Reported measurements

| compound | Vickers or Knoop hardness [GPa], experimental |
|---|---|
| Nb2O5 (columbite type) | 15 |
| NbN (Fm-3m, rock salt) | 14 |